Experimental results

formula & method & unit cell \\
\hline
Na4GeSe4 (orthorhombic) & experiment & a = 28.518 Å, b = 9.447 Å, c = 7.128 Å \\
NaPuF4 (P-62m, hexagonal) & experiment & a = 6.117 Å, c = 3.746 Å \\
Li2CO3 (monoclinic) & experiment & b = 5 Å, c = 6.21 Å \\
YBO3 (H-YBO3 (high-temperature, vaterite-type)) & experiment & a = 12.205 Å, b = 7.067 Å, c = 9.344 Å \\